Reported measurements

- Fe (Im-3m, ferrite (bcc), 993 K): Young's modulus (experimental) 145 GPa